Some typical values of the band gap are 0 eV for BiRh and 0 eV for RhGe4.